Experimental results

According to lab measurements, Si (film, polysilicon, CMOS gate layer, 300 K) has a thermal conductivity of 37.3 W/(m K).

According to lab measurements, Al (A5L conductor grade, 293.15 K) has a thermal conductivity of 203 W/(m K).

According to lab measurements, Mo2N (293 K) has a thermal conductivity of 18 W/(m K).

In the laboratory, Na (298 K) shows a thermal conductivity of 131.4 W/(m K).

According to lab measurements, Pt0.9Ir0.1 (273 K) has a thermal conductivity of 29 W/(m K).

In the laboratory, Cu (thermocouple wire, >99.5% Cu, 293 K) shows a thermal conductivity of 390 W/(m K).

According to lab measurements, Ag (1000 K) has a thermal conductivity of 379 W/(m K).

In the laboratory, P (white, 273.2 K) shows a thermal conductivity of 0.25 W/(m K).

According to lab measurements, Y3Al5O12 (garnet, Cr-doped laser crystal) has a thermal conductivity of 12.13 W/(m K).

In the laboratory, Si3N4 (ceramic, hot-pressed with 1% MgO, typical value, 773 K) shows a thermal conductivity of 21 W/(m K).

In the laboratory, Si (substrate) shows a thermal conductivity of 150 W/(m K).

According to lab measurements, PbTe0.9Se0.05S0.05 (lattice part, 2% Na doped, 800 K) has a thermal conductivity of 0.5 W/(m K).

According to lab measurements, Si (film, polysilicon, heavily P-doped, 300 K) has a thermal conductivity of 32 W/(m K).

According to lab measurements, Mg (close-packed hexagonal, 293 K) has a thermal conductivity of 155 W/(m K).

According to lab measurements, Ti (commercial construction material) has a thermal conductivity of 19 W/(m K).

According to lab measurements, U3Si (tetragonal, 349.8 K) has a thermal conductivity of 14.7 W/(m K).

In the laboratory, Bi2Te2.55Se0.45 (n-type, doped with 0.10 wt% CuBr, total) shows a thermal conductivity of 1.38 W/(m K).

According to lab measurements, Y2SiO5 has a thermal conductivity of 4.5 W/(m K).

According to lab measurements, Ta (400 K) has a thermal conductivity of 54.2 W/(m K).

According to lab measurements, Sc (total, at twice the Debye temperature) has a thermal conductivity of 18 W/(m K).

According to lab measurements, Fe0.66Ni0.34 (573 K) has a thermal conductivity of 13 W/(m K).

In the laboratory, Re (polycrystal, 80 K) shows a thermal conductivity of 63 W/(m K).

In the laboratory, Ti (commercial purity, 473 K) shows a thermal conductivity of 16.33 W/(m K).

According to lab measurements, C (Fd-3m, diamond, type IIa, N-free) has a thermal conductivity of 2400 W/(m K).

According to lab measurements, C (graphite, Acheson graphite, 773 K) has a thermal conductivity of 90.8 W/(m K).

According to lab measurements, Ca (373 K) has a thermal conductivity of 192 W/(m K).

According to lab measurements, AlN (P63mc, ceramic, wurtzite, sintered with YLiO2-CaO additive, 1600 C) has a thermal conductivity of 170 W/(m K).

In the laboratory, AlN (ceramic, hot pressed) shows a thermal conductivity of 180 W/(m K).

In the laboratory, Al2O3 (R-3c, α, corundum, undoped, along a) shows a thermal conductivity of 30 W/(m K).

In the laboratory, Bi2Te2.7Se0.3 (polycrystal, n-type, Bridgman-annealed fiber core, (001) oriented, 298 K) shows a thermal conductivity of 1.01 W/(m K).

In the laboratory, Bi (lattice part, along c, 80 K) shows a thermal conductivity of 7.5 W/(m K).

According to lab measurements, Sn (298 K) has a thermal conductivity of 64.2 W/(m K).